Reported measurements

Experiment gives Rh (298 K) a heat capacity of 24.98 J/(mol K).
Experiment gives As (293 to 373 K) a heat capacity of 24.9 J/(mol K).
Experiments find that Pt (typical value, moderate temperatures) has a heat capacity of 24 J/(mol K).
Experiment gives Pb (294 K) a heat capacity of 26.2 J/(mol K).
Experiment gives Li (Im-3m, bcc, 293.15 K) a heat capacity of 24.77 J/(mol K).
Experiments find that Cu2Se (298 K) has a heat capacity of 88.7 J/(mol K).
Experiments find that ZnSe (CVD, Raytheon Raytran, 296 K) has a heat capacity of 49 J/(mol K).
Experiment gives BeO (ceramic, 99.5% purity) a heat capacity of 26.2 J/(mol K).
Experiment gives K2U2O7 (298.15 K) a heat capacity of 229 J/(mol K).
Experiments find that Al2O3 (alpha, 293 K) has a heat capacity of 83.5 J/(mol K).
Experiment gives SnBr4 (298 K) a heat capacity of 136.44 J/(mol K).
Experiments find that Al (99% pure) has a heat capacity of 26 J/(mol K).